formula, source, unit cell
"LiFePO4 (powder, olivine, 200 nm particles, no air exposure)", measured, "a = 10.33 Å, b = 6.008 Å, c = 4.692 Å"